Reported measurements

In the laboratory, I2Cl6 (second short I-Cl bond in I2Cl6 molecule, for I-Cl) shows a bond length of 2.39 Å.
According to lab measurements, BaSO4 (Pnma, barite, mean of 10 distances, for Ba-O) has a bond length of 2.879 Å.
According to lab measurements, Ni2P2O7 (C2/m, β, thortveitite type, mean over six-coordinated metal site, for Ni-O, 853 K) has a bond length of 2.12 Å.
In the laboratory, CdTe (for Cd-Te) shows a bond length of 2.81 Å.
In the laboratory, MgO (mean octahedral M-X distance, for Mg-O) shows a bond length of 2.105 Å.
According to lab measurements, NiCO3 (R-3c, calcite type, for Ni-O) has a bond length of 2.076 Å.
In the laboratory, Cs2Te4O12 (R-3m, Te(2) site, four longer bonds, for Te-O) shows a bond length of 1.941 Å.
In the laboratory, SmN (Fm-3m, rocksalt, for Sm-N) shows a bond length of 2.5241 Å.
According to lab measurements, UB4 (P4/mbm, UB4 type, for U-B) has a bond length of 2.71 Å.
According to lab measurements, Fe (α, cI2, for Fe-Fe, 298 K) has a bond length of 2.483 Å.
In the laboratory, FeAs2 (Pnnm, marcasite type, longer of two Fe-As distances, for Fe-As) shows a bond length of 2.37 Å.
According to lab measurements, CsSnCl3 (P21/c, monoclinic, shortest of three short Sn-Cl bonds, for Sn-Cl) has a bond length of 2.5 Å.